Values from experiment

Na3P7 (crystalline, oP80, 293 K) by measurement -> unit cell a = 13.74 Å, b = 10.391 Å, c = 13.446 Å
ZrF4 (monoclinic) by measurement -> unit cell a = 9.57 Å, b = 9.93 Å, c = 7.73 Å
Ir0.28W0.72 (P42/mnm, D8b) by measurement -> unit cell a = 9.67 Å, c = 5 Å
Bi2Sr2CaCu2O8 (tetragonal Bi-2212, optimum oxygen content) by measurement -> unit cell a = 5.4 Å, c = 30.9 Å
Ba(Co0.5U0.5)O3 (Fm-3m, (NH4)3FeF6 type) by measurement -> unit cell a = 8.374 Å
SmTe3 (NdTe3 type) by measurement -> unit cell a = 4.335 Å, b = 25.65 Å, c = 4.335 Å
NiSi2 (Fm-3m, CaF2 type) by measurement -> unit cell a = 5.393 Å
Pd0.9Pt0.1H0.35 (powder, β, fcc metal lattice, tritide (H is tritium), unaged, H content estimated from pressure-composition curve, 298 K) by measurement -> unit cell a = 3.966 Å
KHCO3 (monoclinic, P21/a setting) by measurement -> unit cell b = 5.63 Å
Fe0.70Mn0.25Al0.05 (Fm-3m, powder, fcc, disordered alloy, nearly constant across series) by measurement -> unit cell a = 3.63 Å
Ir by measurement -> unit cell a = 3.83 Å
PbO2 (P42/mnm, plattnerite (tetragonal, C4)) by measurement -> unit cell a = 4.956 Å, c = 3.388 Å
MgAl2(PO4)2(OH)2 (lazulite) by measurement -> unit cell a = 7.16 Å
Dy4GaSbS9 (orthorhombic) by measurement -> unit cell a = 13.476 Å, b = 13.811 Å, c = 14.011 Å
Cd(ClO4)2(H2O)6 (P3m1) by measurement -> unit cell a = 7.994 Å, c = 5.33 Å
U (γ, bcc, 1078 K) by measurement -> unit cell a = 3.525 Å
K(VO)V(HPO4)3(H2O)2 (P2_1/n setting) by measurement -> unit cell a = 6.399 Å, b = 10.275 Å, c = 17.81 Å
Mg6Si4O10(OH)8 (orthochrysotile 2Orc1) by measurement -> unit cell a = 5.34 Å, b = 9.2 Å, c = 14.63 Å
Y2Re3Si5 (P4/mnc, Sc2Fe3Si5 type) by measurement -> unit cell a = 10.88 Å, c = 5.533 Å
SiC (51R(2), hexagonal axes) by measurement -> unit cell a = 3.079 Å, c = 128.437 Å
CuCrO2 (R-3m, F5_1) by measurement -> unit cell a = 2.98 Å, c = 17.1 Å
GdFe2 (Fd-3m, C15 Laves (MgCu2 type)) by measurement -> unit cell a = 7.4 Å
GaS (P63/mmc, hexagonal, layered) by measurement -> unit cell a = 3.59 Å, c = 15.49 Å
UAl0.75Fe1.25 (P63/mmc, MgZn2 type (C14)) by measurement -> unit cell a = 5.155 Å